Values from experiment

When BaTiO3 (tetragonal, d31, bulk) is measured, the second-harmonic coefficient is 16 pm/V.

When LiGaS2 (at 2300 nm, d31) is measured, the second-harmonic coefficient is 5.8 pm/V.

Researchers measured CdGeAs2 (at 10600 nm, d36, measured relative to AgGaSe2) and found that its second-harmonic coefficient is 186 pm/V.

Researchers measured SiO2 (at 1064 nm, α-quartz, d14 (123)) and found that its second-harmonic coefficient is -0.005 pm/V.

When KH2PO4 (d14) is measured, the second-harmonic coefficient is 0.42 pm/V.

Researchers measured LiB3O5 (d15) and found that its second-harmonic coefficient is 0.85 pm/V.

When LiNbO3 (at 1064 nm, d31, congruent (Li/Nb = 0.946)) is measured, the second-harmonic coefficient is -4.3 pm/V.

Researchers measured KNbO3 (at 1064 nm, d31, sign disputed) and found that its second-harmonic coefficient is -11 pm/V.

When AlPO4 (d11) is measured, the second-harmonic coefficient is 0.38 pm/V.

Researchers measured TeO2 (at 1064 nm, tetragonal, d14) and found that its second-harmonic coefficient is 0.59 pm/V.

When LiNbO3 (at 1064 nm, d33, doped with 1% MgO) is measured, the second-harmonic coefficient is 25 pm/V.

When K3Li2Nb5O15 (at 1064.2 nm, tetragonal, d33) is measured, the second-harmonic coefficient is 13 pm/V.